## Rh3Sn2 (P63/mmc, C7)
Measured results
unit cell: a = 4.331 Å, c = 5.542 Å

## FeAsSe (arsenopyrite type, 298 K)
Measured results
unit cell: a = 5.877 Å

## Nb2O5 (β, monoclinic)
Measured results
unit cell: a = 7.348 Å

## Hg5CrO6 (wattersite)
Measured results
unit cell: a = 11.25 Å, b = 11.63 Å, c = 6.595 Å